Experiments find that Ir (listed as specific gravity) has a density of 22.42 g/cm³.
Experiments find that Al2O3 (corundum, mean specific gravity of gem material) has a density of 4 g/cm³.